Measured properties

As measured, Na3AlBeSi2O8 (orthorhombic) is found to have a unit cell of a = 7.18 Å, b = 6.82 Å, c = 7.48 Å.

FeCl3 (hexagonal, 548 K) was studied experimentally, and its unit cell equals a = 6.097 Å, c = 17.64 Å.

As measured, HCa0.5La1.5Nb1.5Ti1.5O10 (powder, CsCa2Nb3O10 type) is found to have a unit cell of a = 3.835 Å, c = 14.39 Å.

As measured, Mo (Im-3m, bcc, 298 K) is found to have a unit cell of a = 3.15 Å.

Al55Si7Cu25.5Fe12.5 (α, 1/1 cubic approximant) was studied experimentally, and its unit cell equals a = 12.33 Å.

Bi3Se2Te (bulk) was studied experimentally, and its unit cell equals c = 23.25 Å.

As measured, KAlSiO4 (kalsilite) is found to have a unit cell of a = 5.17 Å, c = 8.67 Å.

As measured, TlF (orthorhombic, distorted NaCl type) is found to have a unit cell of a = 5.175 Å, b = 6.092 Å, c = 5.488 Å.

As measured, ZrS2 (P-3m1, CdI2 type (C6)) is found to have a unit cell of a = 3.69 Å, c = 5.86 Å.

Yb5S(SiO4)3 (hexagonal) was studied experimentally, and its unit cell equals a = 9.724 Å, c = 6.485 Å.

Pu (I4/mmm, δ', from linear fit to measured data, high purity, 749 K) was studied experimentally, and its unit cell equals a = 3.365 Å, c = 4.34 Å.

As measured, CoTe (P63/mmc, NiAs type) is found to have a unit cell of a = 3.886 Å, c = 5.36 Å.

Sr10(PO4)4(SO4)(SiO4)F2 (P63/m, apatite) was studied experimentally, and its unit cell equals a = 9.744 Å, c = 7.305 Å.

As measured, Sr4Lu6Si6O24(OH)2 (apatite, hydrothermally synthesized) is found to have a unit cell of a = 9.5 Å, c = 6.79 Å.

As measured, PdGa (P213, cubic P2_13) is found to have a unit cell of a = 4.896 Å.

Dy1.32Pb1.68Ge1.67Se7 (hexagonal) was studied experimentally, and its unit cell equals a = 10.389 Å, c = 6.647 Å.

As measured, CuISe3 (rhombohedral) is found to have a unit cell of a = 14.083 Å, c = 14.187 Å.

C18.5TlCl3.2 (stage 2 graphite intercalation compound, c-axis identity period (layer repeat)) was studied experimentally, and its unit cell equals c = 13.12 Å.

As measured, Mn3AlN1.2 (polycrystal, 298 K) is found to have a unit cell of a = 3.861 Å.

As measured, InAs0.051Sb0.949 (film, melt-epitaxy grown thick epilayer) is found to have a unit cell of a = 6.457 Å.

As measured, V is found to have a unit cell of a = 3.04 Å.

Hg0.5Pb0.5Ba2Ca2Cu3O8 (P4/mmm, tetragonal) was studied experimentally, and its unit cell equals a = 3.84 Å, c = 15.822 Å.

As measured, Sm (α, rhombohedral, hexagonal axes) is found to have a unit cell of c = 26.25 Å.

NiO was studied experimentally, and its unit cell equals a = 4.18 Å.